Consider Cu₃SbSe₄, which has a bandgap of 0.31 eV. What is the bandgap of Cu₂V₂O₇? It is 2.2 eV.